Experimental results

composition	monoclinic angle β (measured) [°]
CaTiO3 (perovskite, distorted perovskite, multiple cell)	90.6
NiTa2Se7 (123 K)	108.8
MnOOH (γ, manganite)	114.36
ZrS3 (ZrSe3 type, 298 K)	97.15
Al(OH)3 (gibbsite, monoclinic)	94.34
TlGdTe2 (monoclinic)	110
Cu2P2O7 (β)	108.85
Dy(OH)2Cl (1s monoclinic)	108.58